Measurements on RbErP2O7 (NaFeP2O7 (I) type) yield a monoclinic angle β of 105.37 °.

Measurements on ZrO2 (monoclinic, 298 K) yield a monoclinic angle β of 99.194 °.

By experiment, one obtains for CaSO4(H2O)0.5 (powder, bassanite, 298 K) a monoclinic angle β of 90.26 °.

By experiment, one obtains for Zn(NO3)2(Hg(CN)2)2(H2O)7 a monoclinic angle β of 94.84 °.

By experiment, one obtains for PdP2 (PdP2 type, 298 K) a monoclinic angle β of 126.43 °.

Measurements on CoAs2 (Co-safflorite, deformed marcasite, 299 K) yield a monoclinic angle β of 90.45 °.

By experiment, one obtains for Tl(B5O6(OH)4)(H2O)2 (monoclinic) a monoclinic angle β of 94.16 °.

By experiment, one obtains for Ca3SiO5 (M3, crystal from clinker, Z = 6) a monoclinic angle β of 116.31 °.